formula & method & unit cell \\
\hline
FeO(OH) (goethite (α), Pbnm setting, 298 K) & experiment & a = 4.596 Å, b = 9.957 Å, c = 3.021 Å \\